## ZrN (film, plasma enhanced magnetron sputtered coating)
Measured results
nanoindentation hardness: 33.8 GPa

## SiC (R3m, 15R, Lely platelet, 298 K)
Measured results
nanoindentation hardness: 42.76 GPa

## Mo2N (film, fcc, sputtered film, 11 nm grains, 298 K)
Measured results
nanoindentation hardness: 26 GPa

## CrN (Fm-3m, film, B1 NaCl type, sputtered 600 nm film on Si(100), nanocrystalline)
Measured results
nanoindentation hardness: 18.8 GPa

## Si ((100) face, undoped)
Measured results
nanoindentation hardness: 12 GPa

## Ni (film, nanocrystalline coating on Al foam, 2 mN load, mean of four positions, line perpendicular to interface)
Measured results
nanoindentation hardness: 4.2 GPa

## TiFe0.125Co0.875Sb0.875Sn0.125 (polycrystal)
Measured results
nanoindentation hardness: 8.7 GPa

## SiC (F-43m, polycrystal, 3C, 298 K)
Measured results
nanoindentation hardness: 33.5 GPa

## Ta2O5 (film, reactive magnetron sputtered coating on stainless steel)
Measured results
nanoindentation hardness: 5.8 GPa

## WN (film)
Measured results
nanoindentation hardness: 24.3 GPa

## ZnO (P63mc, wurtzite, a-surface)
Measured results
nanoindentation hardness: 2 GPa

## Ti (surface hardness, pyramidal plane)
Measured results
nanoindentation hardness: 1.9 GPa